According to lab measurements, Zr has a longitudinal speed of sound of 4.8 km/s.
In the laboratory, KH2PO4 shows a longitudinal speed of sound of 5.5 km/s.